Laboratory data

composition & method & refractive index \\
\hline
MgSO4(H2O)7 (at 589 nm, orthorhombic, middle principal value) & experiment & 1.4555 \\
NH4Nd(SO4)2(H2O)4 (P21/c, at 589.3 nm, middle principal value) & experiment & 1.54 \\
CaF2 (at 8000 nm, 293 K) & experiment & 1.3499 \\
CrCl3 (at 589 nm) & experiment & 2 \\
SiO2 (at 589 nm, cristobalite, in the basal plane) & experiment & 1.484 \\
ZnS (P63mc, at 400 nm, wurtzite, in the basal plane) & experiment & 2.56 \\
GaP (wavelength above 8 um) & experiment & 2.8 \\
CsLu(SO4)2(H2O)4 (P21/c, at 435 nm, middle principal value) & experiment & 1.552 \\
Cu2(OH)3Cl (at 589 nm, clinoatacamite, greatest principal value) & experiment & 1.848 \\
CuSeO3(H2O)2 (P212121, at 589 nm, chalcomenite, least principal value) & experiment & 1.712 \\
Al5(SO4)(PO4)(OH)10(H2O)8 (at 589 nm, hotsonite, least principal value) & experiment & 1.519 \\
NaF (at 10300 nm, 293 K) & experiment & 1.233 \\
Ba0.7Sr0.3TiO3 (film, at 600 nm, sputtered on SiO2/Si, annealed at 650 C) & experiment & 2.15 \\
LiTaO3 (along c) & experiment & 2.18 \\
B2O3 (amorphous, at 546.1 nm, 373 K) & experiment & 1.4635 \\
Cu2Ca2Si3O10(H2O)2 (P21/m, at 589 nm, kinoite, middle principal value) & experiment & 1.665 \\